Measured properties

When Nb0.9W0.1 is measured, the superconducting temperature is 7.1 K.
Researchers measured Tl2Ca2Ba2Cu3O10 (zero resistance) and found that its superconducting temperature is 125 K.